{"formula": "Ne (Fm-3m, fcc, low-temperature solid)", "source": "lab-measured", "unit cell": "a = 4.462 Å"}
{"formula": "K6Mo7O22(O2)2(H2O)10 (not fully stoichiometric, P21/c setting)", "source": "lab-measured", "unit cell": "a = 16.629 Å, b = 10.538 Å, c = 19.704 Å"}
{"formula": "CuPd (Pm-3m, CsCl type (B2))", "source": "lab-measured", "unit cell": "a = 2.995 Å"}
{"formula": "AgO (I41/a, powder, tetragonal)", "source": "lab-measured", "unit cell": "a = 6.833 Å, c = 9.122 Å"}
{"formula": "UGeS (tetragonal)", "source": "lab-measured", "unit cell": "a = 3.82 Å"}
{"formula": "V0.47Te0.53 (P63/mmc, NiAs type, NiAs-type VTe phase at 53 at.% Te)", "source": "lab-measured", "unit cell": "a = 3.942 Å, c = 6.126 Å"}
{"formula": "W2C (close-packed hexagonal)", "source": "lab-measured", "unit cell": "a = 2.986 Å"}
{"formula": "ThNI (P4/nmm, PbFCl type)", "source": "lab-measured", "unit cell": "a = 4.107 Å, c = 9.242 Å"}
{"formula": "Mn11Ge8 (orthorhombic)", "source": "lab-measured", "unit cell": "a = 13.22 Å, b = 15.83 Å, c = 5.09 Å"}
{"formula": "MnSb (P63/mmc, NiAs type)", "source": "lab-measured", "unit cell": "a = 4.128 Å"}
{"formula": "Tm6FeGe2S14 (hexagonal)", "source": "lab-measured", "unit cell": "a = 9.565 Å, c = 5.875 Å"}
{"formula": "TiAl3 (tetragonal)", "source": "lab-measured", "unit cell": "c = 8.61 Å"}
{"formula": "LuB4 (tetragonal MB4 type, 298 K)", "source": "lab-measured", "unit cell": "a = 7.036 Å, c = 3.974 Å"}
{"formula": "YbTi2Al20 (Fd-3m, powder, CeCr2Al20 type)", "source": "lab-measured", "unit cell": "a = 14.684 Å"}
{"formula": "LiMnRuO4 (Fd-3m, spinel)", "source": "lab-measured", "unit cell": "a = 8.297 Å"}
{"formula": "La1.95Sr0.05CuO4 (orthorhombic, nominal O4, 298 K)", "source": "lab-measured", "unit cell": "c = 13.163 Å"}